Experimental results

Rb4Pb(PSe4)2 (orthorhombic, calculated from X-ray cell) by measurement -> density 4.39 g/cm³
P (white, 295 K) by measurement -> density 1.824 g/cm³
Ce (298 K) by measurement -> density 6.67 g/cm³
TlSe (I4/mcm, tetragonal) by measurement -> density 8.2 g/cm³
LiNO3 by measurement -> density 2.36 g/cm³
LuB12 (Fm-3m, UB12 type) by measurement -> density 4.868 g/cm³
CaWO4 (scheelite) by measurement -> density 6 g/cm³
Fe3(OH)3(PO4)2(H2O)2.5 (beraunite) by measurement -> density 2.9 g/cm³
Y3Al5O12 (Ia-3d, garnet, Ce-doped) by measurement -> density 4.57 g/cm³
Cd(CN)2 (P-43m, cubic) by measurement -> density 2.23 g/cm³
Hf (hcp, commercially pure, 0.2-3% Zr, 298 K) by measurement -> density 13.31 g/cm³
(NH4)6Zr2(OH)2(CO3)6(H2O)3 (P21/c, X-ray density) by measurement -> density 1.83 g/cm³
PbO (litharge) by measurement -> density 9.35 g/cm³
Cr(NH3)6Cl3(H2O) by measurement -> density 1.585 g/cm³
Al2O3 (R-3c, corundum, synthetic, specific gravity) by measurement -> density 3.98 g/cm³
Hg3Cl2O2 (black monoclinic) by measurement -> density 8.53 g/cm³
ZnSb by measurement -> density 6.38 g/cm³
CsBH4 (cubic) by measurement -> density 2.404 g/cm³
TeBr2 by measurement -> density 5.24 g/cm³
PuO2(NO3)2(H2O)6 by measurement -> density 2.8 g/cm³
ZrSiO4 (I41/amd, zircon, natural mineral) by measurement -> density 4.7 g/cm³
SrCo0.5Os0.5O3 (perovskite, from unit-cell volume) by measurement -> density 7.062 g/cm³
GdAlO3 (Pnma, perovskite, Ce-doped) by measurement -> density 7.24 g/cm³
PbCO3 by measurement -> density 6.61 g/cm³
Li0.11MgZn1.89 (P63/mmc, 14-layer Laves phase) by measurement -> density 4.83 g/cm³
HgO (montroydite, given as specific gravity) by measurement -> density 11.14 g/cm³
AgYTe2 (tetragonal, AgGdTe2 type) by measurement -> density 6.45 g/cm³
B2O (rhombohedral, graphite type, quenched from high-pressure synthesis) by measurement -> density 2.24 g/cm³
Nb2N (hexagonal) by measurement -> density 8.3 g/cm³
FeI2 (given as specific gravity) by measurement -> density 5.31 g/cm³
RbO2 (tetragonal, 298 K) by measurement -> density 3 g/cm³
Ca2V2O7(H2O)2 (P-1) by measurement -> density 2.81 g/cm³